Laboratory data

- CaSO4(H2O)0.5 (at 589 nm, monoclinic): birefringence (measured) 0.02
- LiAlSi2O6 (at 589 nm, spodumene (hiddenite)): birefringence (measured) 0.015
- AlO(OH) (at 589 nm, diaspore): birefringence (measured) 0.048
- SiO (greatest minus least index, x-ray amorphous): birefringence (measured) 0.09